Laboratory data

Experiments find that CaWO4 (I41/a, in the basal plane) has a refractive index of 1.918.
Experiment gives KNO3 (Pnma, at 589 nm, aragonite type, vibration along c, least principal value) a refractive index of 1.335.
Experiments find that (Pb3MgNb2O9)0.20667(PbTiO3)0.38 (at 587.6 nm, along c, 298 K) has a refractive index of 2.625.
Experiment gives W (at 589 nm, 300 K) a refractive index of 3.54.
Experiment gives GaAs (at 900 nm) a refractive index of 3.6.
Experiments find that MgAl2O4 (Fd-3m, at 589 nm, spinel) has a refractive index of 1.716.
Experiment gives MgB3O3(OH)5(H2O)5 (P-1, at 589 nm, kurnakovite, middle principal value) a refractive index of 1.51.
Experiment gives Ni (at 10600 nm) a refractive index of 7.39.
Experiments find that Fe3(AsO4)2(H2O)8 (P-1, at 589 nm, symplesite, greatest principal value) has a refractive index of 1.702.
Experiments find that Na3MgCl(CO3)2 (northupite, Li line) has a refractive index of 1.5117.
Experiments find that Al2O3 (film, at 550 nm, dip-coated film) has a refractive index of 1.62.
Experiments find that CaF2 (at 880 nm) has a refractive index of 1.43.
Experiments find that SiO2 (at 1064 nm, quartz, along c) has a refractive index of 1.543.
Experiment gives CeO2 (film, at centre of visible spectrum) a refractive index of 2.35.
Experiments find that Na2Al2Si3O10(H2O)3 (at 589 nm, paranatrolite, greatest principal value) has a refractive index of 1.493.
Experiments find that KH2AsO4 (at 656 nm, tetragonal, in the basal plane) has a refractive index of 1.5632.
Experiment gives Pb2Cl2CO3 (at 589 nm, phosgenite, mean refractive index) a refractive index of 2.12.
Experiment gives CdTe (F-43m, at 850 nm, zincblende) a refractive index of 2.996.
Experiment gives YAl3(BO3)4 (at 435.8 nm, Nd-doped (NYAB), in the basal plane) a refractive index of 1.7927.
Experiments find that MgF2 (at 2300 nm) has a refractive index of 1.37.
Experiment gives Ba2NaNb5O15 (Cmm2, at 632.8 nm, orthorhombic tungsten bronze, middle principal value, 303 K) a refractive index of 2.3205.
Experiment gives Al2O3 (at 1000 nm, sapphire, wavelength approximate) a refractive index of 1.75.
Experiments find that K2Ca2V10O28(H2O)19 (at 589 nm, least principal value) has a refractive index of 1.75.
Experiment gives Na3K(AlSiO4)4 (P63, at 589 nm, nepheline, along c) a refractive index of 1.533.